Measured properties

## NdAsSe (NdAsSe type)
Measured results
unit cell: a = 4.04 Å, b = 4.04 Å, c = 17.64 Å

## SiO2 (P63/mmc, high tridymite, possibly determined outside stability range 870-1470 C)
Measured results
unit cell: a = 5.04 Å

## Co(NH3)5(S2O3)Cl(H2O)
Measured results
unit cell: a = 13.12 Å, b = 7.97 Å, c = 10.29 Å

## (NH4)(UO2)(PO4)(H2O)3 (P4/ncc, uramphite)
Measured results
unit cell: a = 7.02 Å, c = 18.09 Å